Reported measurements

composition, source, refractive index
"Ce(NO3)3(H2O)6 (at 589 nm, middle principal value)", experimental, 1.592
"Au (film, at 1000 nm, evaporated, annealed at 400 C, 293 K)", experimental, 0.224
"K6Sm4(SO4)9(H2O)8 (C2/c, at 591 nm, monoclinic, greatest principal value, 298 K)", experimental, 1.572
"Na2AlSi3O8(OH) (at 589 nm, ussingite, greatest principal value)", experimental, 1.543